Values from experiment

CoBe | measured | melting point 1500 °C
Cu2CdSiS4 (incongruent) | measured | melting point 978 °C
Cs3NdCl6 (β) | measured | melting point 813 °C
ScCl3 | measured | melting point 957 °C
NiSb (breithauptite) | measured | melting point 1160 °C
NaAlH4 (tetragonal, melts with decomposition) | measured | melting point 180 °C
RbFe(SeO4)2(H2O)12 (cubic) | measured | melting point 45 °C
GaS | measured | melting point 965 °C